Laboratory data

According to lab measurements, FeB has a Curie temperature of 582 K.
In the laboratory, MgFe2O4 (Fd-3m, spinel) shows a Curie temperature of 719 K.
According to lab measurements, Tb0.6Dy0.4Al2 (in 19 kOe field) has a Curie temperature of 99 K.
In the laboratory, Fe3O4 (Fd-3m, magnetite, inverse spinel) shows a Curie temperature of 840 K.
According to lab measurements, Mn0.62Ga0.38 (ζ, γ-brass type cubic) has a Curie temperature of 210 K.
In the laboratory, YbFe2 shows a Curie temperature of 543 K.
In the laboratory, Fe2Cr0.96Mn0.04Al (B2 type, disordered) shows a Curie temperature of 368 K.
In the laboratory, ThFe10V2 (I4/mmm, ThMn12 type) shows a Curie temperature of 515 K.
According to lab measurements, Fe3B (tetragonal) has a Curie temperature of 783 K.
According to lab measurements, Ni0.671Pt0.329 (polycrystal, annealed at 1273 K, slowly cooled; magnetic transition point) has a Curie temperature of 318 K.
In the laboratory, Co2CrAl (Pm-3m, film, B2, bulk of epitaxial film, high annealing temperature) shows a Curie temperature of 290 K.
According to lab measurements, Nd3S4 has a Curie temperature of 50 K.
According to lab measurements, Fe3O4 (magnetite, spinel) has a Curie temperature of 860 K.
In the laboratory, CoFe0.6Ga1.4O4 (spinel) shows a Curie temperature of 315 K.
In the laboratory, YFe10Mo2 (I4/mmm, ThMn12 type) shows a Curie temperature of 360 K.
In the laboratory, Nd0.5Sr0.5MnO3 (perovskite, approximate; charge-orders and turns antiferromagnetic near 150 K) shows a Curie temperature of 250 K.
According to lab measurements, Gd (P63/mmc, hcp) has a Curie temperature of 293.2 K.
According to lab measurements, ZrZn1.9 has a Curie temperature of 26 K.
According to lab measurements, La0.67Sr0.33MnO3 (rhombohedral, bulk value) has a Curie temperature of 360 K.
In the laboratory, FePd (P4/mmm, L1_0) shows a Curie temperature of 760 K.
In the laboratory, Eu3Fe5O12 (Ia-3d, garnet, ferrimagnetic Neel temperature) shows a Curie temperature of 566 K.
According to lab measurements, YFe11Ti (I4/mmm, ThMn12 type) has a Curie temperature of 520 K.
According to lab measurements, BiMnO3 (perovskite, approximate) has a Curie temperature of 100 K.
According to lab measurements, La(Fe0.846Si0.154)13 has a Curie temperature of 230 K.